Bi2Pd
Band gap: 0 eV

Ge3Bi2Te6
Band gap: 0.24 eV